Measured properties

By experiment, one obtains for MnDy2S4 (orthorhombic) a density of 5.58 g/cm³.
Measurements on MnB yield a density of 6.45 g/cm³.
Measurements on Ag2S yield a density of 7.2 g/cm³.
By experiment, one obtains for Ni2Si a density of 7.405 g/cm³.
Measurements on Mg3BN3 (hexagonal, Mg3BN3(I), low-pressure phase) yield a density of 2.39 g/cm³.
Measurements on Ta2C (hexagonal, theoretical) yield a density of 15 g/cm³.
By experiment, one obtains for FeSbS (P21/c, gudmundite, calculated from X-ray cell) a density of 6.95 g/cm³.
By experiment, one obtains for Cu (Fm-3m, polycrystal, fcc, electrodeposited, 99.8% pure, 293 K) a density of 8.9 g/cm³.